Y4GaSbS9 (orthorhombic) | experimental | unit cell a = 13.48 Å, b = 13.79 Å, c = 13.99 Å
DyCoGa5 (P4/mmm, HoCoGa5 type) | experimental | unit cell a = 4.216 Å, c = 6.802 Å
NaK2GaP2 (orthorhombic) | experimental | unit cell a = 6.613 Å, b = 14.49 Å, c = 6.401 Å
Yb2C3 (I-43d, Pu2C3 type, prepared at 70 kbar, 1300 C) | experimental | unit cell a = 8.072 Å
InFe2O4 (R-3m, (1,1)-type) | experimental | unit cell a = 3.337 Å
Cu3YS3 (P-3, trigonal) | experimental | unit cell c = 6.363 Å
Ni3.3Te2 (monoclinic superstructure of Cu2Sb type (mP10)) | experimental | unit cell a = 7.54 Å, b = 3.799 Å, c = 6.089 Å
Ag0.9284Ge0.0716 (α solid solution) | experimental | unit cell a = 4.087 Å
TlCd(NO2)3 (perovskite, cubic or pseudocubic cell) | experimental | unit cell a = 5.34 Å
TbOCl (P4/nmm, PbFCl type) | experimental | unit cell c = 6.628 Å
HfC (Fm-3m, cubic) | experimental | unit cell a = 4.638 Å
BaFe12O19 (powder, combustion-synthesised fine powder, MDH fuel) | experimental | unit cell a = 5.91 Å, c = 23.26 Å
SnS2 (hexagonal, halogen-free vapor transport, 5% excess sulfur) | experimental | unit cell a = 3.652 Å, c = 5.902 Å
TiAl3 (I4/mmm, D0_22) | experimental | unit cell c = 8.596 Å
Zn4Si2O7(OH)2(H2O) (hemimorphite) | experimental | unit cell a = 8.41 Å
Ar (fcc, 4 K) | experimental | unit cell a = 5.31 Å
Sr9Ga(PO4)7 (monoclinic) | experimental | unit cell a = 18.237 Å, b = 10.581 Å, c = 8.978 Å
K2GeF6 (J1_13 type) | experimental | unit cell a = 5.63 Å, c = 4.66 Å
BiCrO3 (powder, orthorhombic, minority phase (10-15 wt%) within monoclinic BiCrO3, 298 K) | experimental | unit cell a = 5.567 Å, b = 7.742 Å, c = 5.476 Å
TiO2 (tetragonal) | experimental | unit cell a = 4.59 Å, c = 2.95 Å
Cu0.5Co1.25Sn1.25S4 | experimental | unit cell a = 10.21 Å
Cr (Im-3m, bcc) | experimental | unit cell a = 2.885 Å
Ca2Al2.88Fe0.01Mn0.11Si2.99O12(OH) (zoisite, natural, 298 K) | experimental | unit cell a = 16.194 Å, b = 5.559 Å, c = 10.041 Å
FeAl2O4 (Fd-3m, spinel) | experimental | unit cell a = 8.156 Å